Measured properties

## Fe (α, for H, 1073 K)
Experimental results
diffusion coefficient: 0.00027 cm²/s

## PbSe (film, epitaxial film, atomic hydrogen, for H, 294 K)
Experimental results
diffusion coefficient: 1e-14 cm²/s

## La0.8Sr0.2MnO3 (tracer diffusion coefficient D*, for O, 1173 K)
Experimental results
diffusion coefficient: 1.27e-12 cm²/s

## Ti (Im-3m, bcc, for Ta, 1483 K)
Experimental results
diffusion coefficient: 3.43e-09 cm²/s